Values from experiment

As measured, Nb3Sn is found to have an electron–phonon coupling constant of 1.7.
As measured, V3Ga0.8Si0.2 (A15) is found to have an electron–phonon coupling constant of 0.7.
As measured, LaIrP (I41md) is found to have an electron–phonon coupling constant of 0.67.
Sn (from measured Tc with mu* = 0.13, McMillan) was studied experimentally, and its electron–phonon coupling constant equals 0.6.